In the laboratory, AlN shows a bulk modulus of 208 GPa.

In the laboratory, La2CuO4 (orthorhombic, from single-crystal elastic constants, 297 K) shows a bulk modulus of 112.5 GPa.

In the laboratory, Mg (hexagonal, derived from measured stiffnesses, Voigt and Reuss averages equal, 160 K) shows a bulk modulus of 36.3 GPa.

In the laboratory, Ag shows a bulk modulus of 99.3 GPa.

In the laboratory, Nb2AlC shows a bulk modulus of 165 GPa.

In the laboratory, RuO2 (isothermal, K' assumed 4) shows a bulk modulus of 270 GPa.

In the laboratory, Ir (measurement temperature between 1 and 300 K) shows a bulk modulus of 355 GPa.

According to lab measurements, NaCl (300 K) has a bulk modulus of 23.5 GPa.

According to lab measurements, YVO4 has a bulk modulus of 138 GPa.

In the laboratory, Ca3Al2(SiO4)3 (Ia-3d, grossular garnet, adiabatic, isotropic average, 1300 K) shows a bulk modulus of 152.6 GPa.

According to lab measurements, Ti3AlC2 has a bulk modulus of 165 GPa.

In the laboratory, Fe2SiO4 (Fd-3m, ringwoodite (spinel), K' fixed at 4.0) shows a bulk modulus of 196 GPa.

In the laboratory, C (Fd-3m, diamond) shows a bulk modulus of 420 GPa.

According to lab measurements, Eu3Fe5O12 (garnet, from single-crystal stiffnesses, 298 K) has a bulk modulus of 155 GPa.

According to lab measurements, RbBr (Fm-3m, NaCl structure) has a bulk modulus of 13.4 GPa.

In the laboratory, Ag0.82La3SnS7 (hexagonal) shows a bulk modulus of 61.74 GPa.

According to lab measurements, TiO2 (P42/mnm, rutile) has a bulk modulus of 207.6 GPa.

According to lab measurements, MgO (Fm-3m, periclase, isothermal, 300 K) has a bulk modulus of 162 GPa.

In the laboratory, CuGaS2 (gallite) shows a bulk modulus of 96 GPa.

In the laboratory, Fe0.9015Ni0.0985 (ε (hcp), high-pressure phase, extrapolated to zero pressure, derivative assumed 4) shows a bulk modulus of 215 GPa.

In the laboratory, Co shows a bulk modulus of 190.2 GPa.

According to lab measurements, Ni (polycrystal, fcc) has a bulk modulus of 183 GPa.

According to lab measurements, SiC (polycrystal, cubic, isotropic average from single-crystal data, 293 K) has a bulk modulus of 210 GPa.

According to lab measurements, Fe3C (powder, 300 K) has a bulk modulus of 174 GPa.

In the laboratory, NaCl (adiabatic, from single-crystal elastic constants, 298 K) shows a bulk modulus of 24.7 GPa.

According to lab measurements, W (cubic, 298 K) has a bulk modulus of 310.38 GPa.

According to lab measurements, NaCl (adiabatic) has a bulk modulus of 24.9 GPa.

In the laboratory, Ge (4-coordinated) shows a bulk modulus of 75 GPa.

In the laboratory, Fe0.7Ni0.3 (298 K) shows a bulk modulus of 108.6 GPa.

In the laboratory, Mg2GeO4 (Pnma, olivine, adiabatic, 298 K) shows a bulk modulus of 120 GPa.

In the laboratory, Co2SiO4 (adiabatic, isotropic average, 500 K) shows a bulk modulus of 144.3 GPa.

In the laboratory, Li2SO4 (fcc, calculated from measured elastic constants, 920 K) shows a bulk modulus of 19.7 GPa.